Take the forbidden gap of lead(II) selenite (PbSeO3) to be 3.17 eV. With a forbidden gap of 2.5 eV, disilver carbonate (Ag2CO3) is a semiconductor.